Laboratory data

compound & method & refractive index \\
\hline
Al2O3 (film, at 633 nm) & experiment & 1.69 \\